Values from experiment

Q: What band gap has been measured for Ag2S (low-temperature monoclinic, 298 K)?
A: 1.0 eV.

Q: What band gap has been measured for MoTe2 (2H, indirect)?
A: 1.0 eV.

Q: What band gap has been measured for ZnSe (film, In-doped n-type, reactively sputtered)?
A: 2.7 eV.

Task: give the experimental result for CdP2 (β, tetragonal).
Answer: band gap 2.0 eV

Task: give the experimental result for GaP (indirect, green LED material, 298 K).
Answer: band gap 2.3 eV

Task: give the experimental result for Li2CdSnS4 (orthorhombic).
Answer: band gap 3.3 eV

Task: give the experimental result for MgO.
Answer: band gap 7.8 eV

Task: give the experimental result for Si (bulk, approximate value).
Answer: band gap 1.1 eV

Task: give the experimental result for MgYb2S4 (cubic).
Answer: band gap 2.5 eV

Task: give the experimental result for GaAs (cubic, 298 K).
Answer: band gap 1.4 eV

Q: What band gap has been measured for LiGaGe2Se6 (Fdd2)?
A: 2.6 eV.

Task: give the experimental result for ZnGa2Te4 (defect chalcopyrite, 298 K).
Answer: band gap 1.4 eV

Q: What band gap has been measured for GaN (P63mc, wurtzite, conduction minimum at Gamma)?
A: 3.4 eV.

Q: What band gap has been measured for RbBr (Fm-3m, NaCl type)?
A: 7.7 eV.

Q: What band gap has been measured for CdYb2S4 (Fd-3m, spinel)?
A: 2.5 eV.

Task: give the experimental result for In2Te3 (α, electrical, 300 K).
Answer: band gap 1.1 eV

Q: What band gap has been measured for In0.51Ga0.49P (approximate value)?
A: 1.8 eV.

Task: give the experimental result for Pb4(BO3)2SO4 (monoclinic).
Answer: band gap 4.0 eV

Q: What band gap has been measured for KBr (from Wannier series limit, n=1 and 2 lines, optical exciton series)?
A: 7.4 eV.

Q: What band gap has been measured for PbS (Fm-3m, rocksalt, direct, at L point, 300 K)?
A: 0.4 eV.

Q: What band gap has been measured for Ga0.5In0.5Sb (300 K)?
A: 0.4 eV.

Task: give the experimental result for NaI.
Answer: band gap 5.9 eV

Q: What band gap has been measured for AlSb (0 K)?
A: 1.7 eV.

Q: What band gap has been measured for SnSe2 (approximate)?
A: 1.0 eV.